Values from experiment

ZnSe (F-43m, at 546 nm, zincblende) | lab-measured | refractive index 2.66